Laboratory data

[experimental] W (chemical diffusion, 0-300 torr N2, for N, 1673 to 2473 K): activation energy of diffusion = 28 kcal/mol